Experimental results

formula & method & unit cell \\
\hline
Cs2CuCl4(H2O)2 (tetragonal) & experiment & a = 7.92 Å, c = 8.24 Å \\
GdFe2 (Fd-3m, powder, MgCu2 type) & experiment & a = 7.43 Å \\
BaS3 (orthorhombic D0_17 type) & experiment & a = 8.34 Å, b = 9.66 Å \\
TiCo2 (Fd-3m, MgCu2 type (C15)) & experiment & a = 6.692 Å \\
GaS (P63/mmc, GaS type) & experiment & c = 15.492 Å \\
CaZn2(PO4)2(H2O)2 (parascholzite) & experiment & a = 17.186 Å, b = 7.413 Å, c = 6.663 Å \\
GaTe (mC24) & experiment & a = 17.37 Å, b = 4.074 Å, c = 10.44 Å \\
AlAsO4 (P42/mnm, rutile type, high-pressure form) & experiment & a = 4.359 Å, c = 2.815 Å \\
MoU2 (I4/mmm, MoSi2 type) & experiment & a = 3.43 Å \\
SrSi2 (powder, cubic, about 1.5 wt% Ca impurity) & experiment & a = 6.515 Å \\
LiY9(SiO4)6O2 (P63/m, apatite) & experiment & a = 9.34 Å, c = 6.72 Å \\
ErFe4B (P6/mmm, CeCo4B type, 298 K) & experiment & a = 5.033 Å \\
BaBPO5 (trigonal) & experiment & a = 7.133 Å, c = 7.037 Å \\
AgBiSe2 (Fm-3m, high-temperature phase, rock salt, 298 K) & experiment & a = 5.82 Å \\
AlSbO4 (P42/mnm, rutile type) & experiment & a = 4.51 Å, c = 2.96 Å \\
Pb11Sb13S32 (disulfodadsonite) & experiment & c = 19.166 Å \\